composition, source, zone-centre TO phonon [cm⁻¹]
"CsCl (Pm-3m, film, CsCl structure, 298 K)", measured, 99.5